Reported measurements

- Al2SiO5 (P-1, kyanite, end-member composition): density (experimental) 3.674 g/cm³
- Rb2Ca2V10O28(H2O)15: density (experimental) 2.05 g/cm³
- I (orthorhombic, 293 K): density (experimental) 4.94 g/cm³
- Cs2ZnSn3Se8 (orthorhombic, calculated from X-ray cell): density (experimental) 4.822 g/cm³